| compound | thermal conductivity [W/(cm K)], measured |
|---|---|
| Al (highly purified specimen, 300 K) | 2.37 |
| Si (1.3e+13 carriers per cm³, n-type, float-zone, along [111], 300 K) | 1.56 |
| Al6Si2O13 (mullite, 401.7 K) | 0.0372 |
| Cu (900 K) | 3.64 |
| Fe (293 K) | 0.808 |
| Cd (76 K) | 1.14 |
| W (approximate value, temperature only roughly 1000 K, 1000 K) | 1.21 |
| C (Fd-3m, diamond, type IIa, unirradiated, 320 K) | 19.1 |
| Pt (500 K) | 0.719 |
| C (Fd-3m, diamond, type I, unirradiated, 320 K) | 7.6 |
| PtSb2 (Pa-3, pyrite, p-type sample, intrinsic range, 300 K) | 0.39 |
| NaCl (rock salt, 195.2 K) | 0.104 |
| TiC (sample density 4.77 g/cm3, 771.2 K) | 0.364 |
| Ta (2500 K) | 0.619 |
| SiC (n-type substrate) | 4 |
| C (P63/mmc, graphite, highest reported value, along a, 300 K) | 30 |
| KH2AsO4 (below Curie temperature, along c, 71.6 K) | 0.0455 |
| ZrSiO4 (ceramic, zircon, 298 K) | 0.051 |
| SiO2 (amorphous, fused quartz, 1000 K) | 0.028 |
| Al2SiO4F2 (topaz, natural colorless topaz, some OH may replace F, along b, 793.2 K) | 0.0703 |
| TlBr (cubic, 316.2 K) | 0.00586 |
| SiC (4H, 300 K) | 4.9 |
| Pt (400 K) | 0.722 |
| CuFeS2 (I-42d, chalcopyrite) | 0.065 |